When Cu (along [100]) is measured, the Young's modulus is 66.685 GPa.
When Mg70Zn30 (amorphous, metallic glass) is measured, the Young's modulus is 35 GPa.
When Al (polycrystal) is measured, the Young's modulus is 70.2 GPa.
Researchers measured BN (cubic) and found that its Young's modulus is 900 GPa.